Reported measurements

When SiC (ceramic, sintered, 298 K) is measured, the Young's modulus is 420 GPa. When Si (film, undoped LPCVD polysilicon, 50 nm peak indentation depth) is measured, the Young's modulus is 167 GPa. Researchers measured InAs (F-43m) and found that its Young's modulus is 74 GPa. When Al2O3 (R-3c, α, whisker, vendor data) is measured, the Young's modulus is 441 GPa. Researchers measured Al2O3 (ceramic, 99% alumina) and found that its Young's modulus is 370 GPa. Researchers measured SiO2 (amorphous, silica glass, labelled quartz) and found that its Young's modulus is 73 GPa. Researchers measured Nb2SnC (polycrystal) and found that its Young's modulus is 216 GPa. When Si (whisker, 2-10 micron) is measured, the Young's modulus is 159 GPa. Researchers measured Fe3O4 (magnetite, approximate, stated as similar to steel, 298 K) and found that its Young's modulus is 210 GPa. When Fe (Im-3m, polycrystal, bcc) is measured, the Young's modulus is 220 GPa. Researchers measured Cu (Fm-3m, polycrystal, fcc, oxygen-free copper, soft temper) and found that its Young's modulus is 117.2 GPa. Researchers measured Ce0.45Nd0.45Fe3.5Co0.5Sb12 (Im-3, skutterudite, p-type) and found that its Young's modulus is 129.7 GPa. When BaTiO3 (c domain, polarization down, along c) is measured, the Young's modulus is 135.3 GPa. Researchers measured GaP (along [111]) and found that its Young's modulus is 166.9 GPa. When SiO2 (film, MFI zeolite, pure-silica zeolite, seeded growth, polycrystalline) is measured, the Young's modulus is 43.4 GPa. When Al2O3 (ceramic, hot pressed, 96% purity, density 3.745 g/cm3, not fully dense) is measured, the Young's modulus is 324 GPa. When Sr (Fm-3m, fcc) is measured, the Young's modulus is 15.69 GPa. When Sn (polycrystal, self-annealed, fine grained, 298 K) is measured, the Young's modulus is 44.3 GPa. When Ca5(PO4)3(OH) (ceramic, hydroxyapatite) is measured, the Young's modulus is 120 GPa. When Mo (polycrystal, bcc) is measured, the Young's modulus is 323.7 GPa. When Zn (P63/mmc, hcp, along c) is measured, the Young's modulus is 35 GPa. When SiC (ceramic, direct-sintered, density 3.15 g/cm3, 298 K) is measured, the Young's modulus is 410 GPa. Researchers measured Cu (film, 1 um film, annealed at 750 C, wrinkled) and found that its Young's modulus is 116 GPa. When Cu is measured, the Young's modulus is 133 GPa. When C (Fd-3m, diamond, approximate textbook value) is measured, the Young's modulus is 1200 GPa. Researchers measured Ti0.45Cr0.55N (film, vacuum-arc coating, 0.5 kV pulsed bias) and found that its Young's modulus is 359 GPa. Researchers measured Ta (1273 K) and found that its Young's modulus is 151 GPa. Researchers measured Sn (β) and found that its Young's modulus is 50 GPa. When Si (298 K) is measured, the Young's modulus is 159 GPa. Researchers measured CaB6 (298 K) and found that its Young's modulus is 451 GPa. When Pt0.697Ir0.303 (1073 K) is measured, the Young's modulus is 216.1 GPa. When Au (fcc, 298 K) is measured, the Young's modulus is 80 GPa.